Values from experiment

Measurements on GdRh yield a Curie-Weiss temperature of 25 K. By experiment, one obtains for SmNi3MnB (modified Curie-Weiss fit) a Curie-Weiss temperature of 207 K. Measurements on EuS (from inverse Verdet constant extrapolated to zero) yield a Curie-Weiss temperature of 17 K. Measurements on CeMg3 (Fm-3m, BiF3 type) yield a Curie-Weiss temperature of -44 K. By experiment, one obtains for Li0.05Mn0.95Se (Fm-3m, NaCl type, fitted only up to 300 K) a Curie-Weiss temperature of -53 K. Measurements on NiGa2S4 yield a Curie-Weiss temperature of -80 K. Measurements on CoTiO3 (in the basal plane) yield a Curie-Weiss temperature of 33 K. Measurements on MnF2 (body-centred tetragonal) yield a Curie-Weiss temperature of -82 K. By experiment, one obtains for DyFe6Ge6 a Curie-Weiss temperature of 62 K. By experiment, one obtains for MnS a Curie-Weiss temperature of -528 K. Measurements on U0.7Gd0.3Ga2 (P6/mmm, AlB2 type) yield a Curie-Weiss temperature of 34 K. By experiment, one obtains for Ho2Ti2O7 (pyrochlore) a Curie-Weiss temperature of 1.9 K. By experiment, one obtains for Ce (γ, fit over 90-293 K) a Curie-Weiss temperature of -42 K. Measurements on VCl2 (P-3m1, CdI2 type, from high-temperature susceptibility) yield a Curie-Weiss temperature of -437 K. Measurements on Na2CrF4 yield a Curie-Weiss temperature of 0 K. By experiment, one obtains for CuClLaTa2O7 (P4/mmm) a Curie-Weiss temperature of -1.2 K. Measurements on MnGe (P213, B20 (FeSi type)) yield a Curie-Weiss temperature of 187 K. By experiment, one obtains for EuS0.9948Br0.0052 (Fm-3m, rock-salt) a Curie-Weiss temperature of 38 K. By experiment, one obtains for V2O3 (fit above TN and below 400 K, with constant term, in the basal plane) a Curie-Weiss temperature of -649 K. Measurements on CeCu3Al2 yield a Curie-Weiss temperature of -40 K. By experiment, one obtains for CsCuCl3 a Curie-Weiss temperature of 3 K. By experiment, one obtains for Ce4Pt9Al13 (Pmmn) a Curie-Weiss temperature of 41.6 K. By experiment, one obtains for CuVO3 (distorted ilmenite, triclinic (I)) a Curie-Weiss temperature of -41 K. Measurements on UCu3.1Ga1.9 (P6/mmm, CaCu5 type, fit above 150 K) yield a Curie-Weiss temperature of -45 K. By experiment, one obtains for UOS (P4/nmm) a Curie-Weiss temperature of -51 K. Measurements on CePt2 yield a Curie-Weiss temperature of 5 K. Measurements on BaFe4Sb12 (Im-3, filled skutterudite) yield a Curie-Weiss temperature of -36 K. By experiment, one obtains for Mn0.85Zn0.15F2 (P42/mnm, rutile, Curie-Weiss fit 76-295 K) a Curie-Weiss temperature of -85 K. Measurements on Sm2Ir2O7 (polycrystal, pyrochlore, Sm sublattice, Curie-Weiss plus constant fit below 20 K) yield a Curie-Weiss temperature of -0.6 K. Measurements on NdMnSi2 (Cmcm, TbFeSi2 type) yield a Curie-Weiss temperature of 460 K. Measurements on PrMnO3.017 (powder) yield a Curie-Weiss temperature of -12 K. Measurements on Na5V3F14 (chiolite type) yield a Curie-Weiss temperature of -48 K.